What is the bandgap of YRuB2? It has none, as it is a metal.

RuP4 is known to have a bandgap of 0.38 eV.